Measured properties

Mn (δ-cubic) | measured | heat of fusion 12.06 kJ/mol
Na3ScF6 | measured | heat of fusion 126 kJ/mol
SnF2 | measured | heat of fusion 10.5 kJ/mol
SbF3 (orthorhombic) | measured | heat of fusion 21.4 kJ/mol